Q: What unit cell has been measured for Zn(OH)Cl (β)?
A: a = 5.86 Å, b = 6.58 Å, c = 11.33 Å.

Task: give the experimental result for BaPrSn2S6 (orthorhombic).
Answer: unit cell a = 4.048 Å, b = 19.891 Å, c = 11.93 Å